Measured properties

compound	superconducting temperature (lab-measured) [K]
Tl0.6Pb0.2Bi0.2Sr1.8Ba0.2Ca2Cu3O9 (polycrystal, Tl-1223, approximate value, powder-in-tube tape, oxygen content 9+delta)	110